Laboratory data

composition	unit cell (experimental)
ZrGe2 (ZrSi2 type)	a = 3.804 Å, b = 15.01 Å, c = 3.764 Å
Li2Pt3B (P4332, filled β-Mn type)	a = 6.755 Å
CoSe (freboldite)	a = 3.61 Å, c = 5.28 Å
FeRh (Fm-3m, fcc, quenched from melt)	a = 3.74 Å
KAlGe3O8 (I4/m, powder, hollandite)	a = 9.72 Å, c = 2.86 Å
Sr3Al2N4 (orthorhombic)	a = 5.901 Å, b = 10.005 Å, c = 9.58 Å
SrMoO4 (I41/a, tetragonal)	a = 5.394 Å, c = 12.02 Å
PbSnS2 (SnS type)	a = 4.05 Å, b = 4.29 Å, c = 11.35 Å